Reported measurements

- Ag (impurity diffusion, for Zn): activation energy of diffusion (measured) 1.8 eV
- As33S67 (amorphous, film, thermal dissolution of Ag film, annealed in the dark, for Ag, 363 to 423 K): activation energy of diffusion (measured) 1.4 eV
- Ti (P63/mmc, α, dilute, for N, 1173 to 1843 K): activation energy of diffusion (measured) 1.96 eV
- Si (for Sb): activation energy of diffusion (measured) 3.88 eV
- Pt (mono-vacancy contribution, from analysis of several experimental data sets, for Pt): activation energy of diffusion (measured) 2.64 eV
- CaO (neutron-irradiated, 37Ar tracer, depends on neutron dose, for Ar, 1373 to 2073 K): activation energy of diffusion (measured) 3.5 eV
- Ni0.732Al0.268 (Pm-3m, L1_2 (Cu3Au type), for Ni, 1193 to 1553 K): activation energy of diffusion (measured) 3.111 eV
- RbCl (intermediate-temperature region, for Kr, 470 to 581 K): activation energy of diffusion (measured) 2.04 eV
- MgO (for O): activation energy of diffusion (measured) 2.7 eV
- Nb (for P, 1573 to 2073 K): activation energy of diffusion (measured) 2.2333 eV
- Ag (for Ag): activation energy of diffusion (measured) 1.9731 eV
- Si (transient-enhanced diffusion, BF2 implants, rapid thermal annealing above 900 C, not equilibrium, for B): activation energy of diffusion (measured) 1.8 eV
- Pr2O3 (powder, in vacuum, for O, 973 to 1263 K): activation energy of diffusion (measured) 1.82 eV
- Au (for Au, 1023 to 1298 K): activation energy of diffusion (measured) 1.9644 eV
- Ta (bcc, mean of literature values, for H): activation energy of diffusion (measured) 0.2 eV
- Si (positive-defect term, proportional to ni/n, for B): activation energy of diffusion (measured) 3.46 eV
- HfO2 (ceramic, monoclinic, tracer diffusion in bulk, extrinsic vacancies from acceptor impurities, rounded value, for O): activation energy of diffusion (measured) 0.5 eV
- Nb (above 250 K, for H): activation energy of diffusion (measured) 0.11 eV
- Ca2.4Sr0.6Co4O9 (ceramic, chemical diffusion, oxygen non-stoichiometric (O9+delta), for O, 923 to 1023 K): activation energy of diffusion (measured) 0.98 eV
- SrF2 (for Sr, 1273 to 1473 K): activation energy of diffusion (measured) 4.3 eV
- Mo2C (for C, 1453 to 2003 K): activation energy of diffusion (measured) 4.1196 eV
- Si (for Er, 1373 to 1523 K): activation energy of diffusion (measured) 2.9 eV
- TiO2 (P42/mnm, rutile, for H, along c): activation energy of diffusion (measured) 0.59 eV
- LiCoO2 (ceramic, Li tracer diffusion, sintered pellet, for Li, 473 to 773 K): activation energy of diffusion (measured) 0.75 eV
- Si0.597Ge0.391C0.012 (film, Si/Ge interdiffusion, strained SiGeC/Si superlattice, for Ge): activation energy of diffusion (measured) 2 eV
- Ag (for Zn): activation energy of diffusion (measured) 1.8083 eV
- ZnFe2O4 (includes thermal vacancy formation, for Fe): activation energy of diffusion (measured) 3.5 eV
- Ni (fcc, self-diffusion, for Ni): activation energy of diffusion (measured) 2.88 eV
- Si (above 700 C, interstitial oxygen, approximate value, for O): activation energy of diffusion (measured) 2.5 eV
- Si (for P): activation energy of diffusion (measured) 3.5 eV
- NaCl (impurity diffusion in saturation limit, for Pb): activation energy of diffusion (measured) 0.98 eV
- Fe (Im-3m, bcc, for N): activation energy of diffusion (measured) 0.81 eV